Values from experiment

| formula | core-level binding energy [eV], experimental |
|---|---|
| WC (film, 4f5/2, CVD film, for W) | 33.91 |
| Sn0.95Mn0.05O2 (P42/mnm, film, rutile, 2p1/2, C 1s set to 285 eV, for Mn) | 654.06 |
| CsPbBr3 (film, 3d3/2, for Cs) | 738.4 |
| V2O3 (2p3/2, for V) | 515.8 |
| PbO (O 1s, PbO formed at NiO/PbI2 interface, for O) | 528.1 |
| Ti (Ti 2p line, for Ti) | 454.4 |
| Bi2O3 (4f5/2, referenced to C 1s at 285 eV, for Bi) | 164.9 |
| CsPbBr3 (Pnma, orthorhombic perovskite, 3d3/2, for Cs) | 737.5 |
| Fe2O3 (Fe 2p1/2, for Fe) | 724.3 |
| CdTe (film, Cd 3d5/2, relative to valence band maximum, for Cd) | 404.39 |
| MoO3 (Mo 3d5/2, for Mo) | 232.5 |
| C3N4 (powder, graphitic, 1s, sp2 ring nitrogen C-N-C, contamination C 1s at 284.8 eV, for N) | 398.8 |